Values from experiment

Experiment gives EuB6 (cubic) a unit cell of a = 4.19 Å. Experiments find that MnO (Fm-3m, powder, rock salt, paramagnetic, 293 K) has a unit cell of a = 4.43 Å. Experiments find that Rh3Pb2 (P63/mmc, NiAs type) has a unit cell of a = 4.33 Å, c = 5.64 Å. Experiment gives LaP5O14 (type I) a unit cell of a = 13.18 Å, b = 9.112 Å, c = 8.82 Å.